{"formula": "B (R-3m, α, rhombohedral, prepared at 800 to 1100 °C)", "source": "experimental", "density [g/cm³]": 2.46}
{"formula": "FeCl3 (R-3, molysite, calculated from cell)", "source": "experimental", "density [g/cm³]": 2.912}
{"formula": "Bi (approximate average value, 277 K)", "source": "experimental", "density [g/cm³]": 9.8}
{"formula": "ZrV2O7 (Pa-3, ceramic, cubic, 300 K)", "source": "experimental", "density [g/cm³]": 3.0223}
{"formula": "Ge (Fd-3m, diamond cubic, 293 K)", "source": "experimental", "density [g/cm³]": 5.35}
{"formula": "YLiF4 (tetragonal, undoped, 300 K)", "source": "experimental", "density [g/cm³]": 3.99}
{"formula": "Ni4.77As2 (orcelite, calculated from X-ray cell)", "source": "experimental", "density [g/cm³]": 8.5}
{"formula": "Sn (I41/amd, white tin, 77 K)", "source": "experimental", "density [g/cm³]": 7.367}
{"formula": "Ca(B(OH)4)2(H2O)2 (P2/c, hexahydroborite, measured specific gravity)", "source": "experimental", "density [g/cm³]": 1.87}
{"formula": "Fe2P (300 K)", "source": "experimental", "density [g/cm³]": 6.8}
{"formula": "CoCl2(H2O)6 (298.15 K)", "source": "experimental", "density [g/cm³]": 1.9101}
{"formula": "Ag5SbS4 (stephanite, synthetic crystals, specific gravity)", "source": "experimental", "density [g/cm³]": 6.173}
{"formula": "Be3Al2Si6O18 (P6/mcc, beryl (emerald), natural emerald, Chivor, Colombia)", "source": "experimental", "density [g/cm³]": 2.7}
{"formula": "ZnFe2O4 (Fd-3m, spinel, X-ray density, synthetic)", "source": "experimental", "density [g/cm³]": 5.324}
{"formula": "Mn4N", "source": "experimental", "density [g/cm³]": 6.76}
{"formula": "BaFe12O19 (powder, hexagonal)", "source": "experimental", "density [g/cm³]": 5.28}